Measured properties

[experimental] Ca (3p, average of unresolved doublet, for Ca): core-level binding energy = 26 eV
[experimental] Se (3s, for Se): core-level binding energy = 229.6 eV
[experimental] PbS (Pb 4f7/2, C 1s = 285 eV reference, for Pb): core-level binding energy = 137.9 eV
[experimental] Li2O (1s, for Li): core-level binding energy = 55.6 eV
[experimental] Sn (N1 (4s), for Sn): core-level binding energy = 137 eV
[experimental] LiOH (O 1s, broad peak mainly LiOH, in surface layer on cycled TiSnSb electrode, C 1s at 285.0 eV, for O): core-level binding energy = 531.5 eV
[experimental] SbSI ((110) face, 3d5/2, C 1s at 284.5 eV, for I, 293 K): core-level binding energy = 618.2 eV
[experimental] Al(OH)3 (film, 2p, component in mixed conversion layer after corrosion test, for Al): core-level binding energy = 75 eV
[experimental] Ca5(PO4)3(OH) (film, hydroxyapatite, 2p, main component, C 1s at 284.6 eV, for P): core-level binding energy = 133.4 eV
[experimental] ZrCoH3 (3d5/2, relative to Fermi level, for Zr): core-level binding energy = 179.7 eV
[experimental] Pt(NH3)4Cl2 (Pt 4f7/2, for Pt): core-level binding energy = 73.6 eV
[experimental] Na2SeO3 (3d, for Se): core-level binding energy = 58 eV